Researchers measured ZnSe (cubic, magnitude only) and found that its piezoelectric coefficient e14 is 0.045 C/m².
Researchers measured Bi12GeO20 (300 K) and found that its piezoelectric coefficient e14 is 0.99 C/m².
Researchers measured La3Ga5.5Ta0.5O14 (langatate) and found that its piezoelectric coefficient e14 is 0.094 C/m².
Researchers measured La3Ga5SiO14 (P321, langasite) and found that its piezoelectric coefficient e14 is -0.08 C/m².
When InSb is measured, the piezoelectric coefficient e14 is 0.06 C/m².
Researchers measured InP and found that its piezoelectric coefficient e14 is -0.04 C/m².
When InP (F-43m, zincblende, magnitude only, sign not determined; Cr-doped n-type, 300 K) is measured, the piezoelectric coefficient e14 is 0.04 C/m².